Values from experiment

Experiment gives CeIr(In0.925Cd0.075)5 (inhomogeneous order, approximate, nominal Cd content) a Néel temperature of 2.3 K.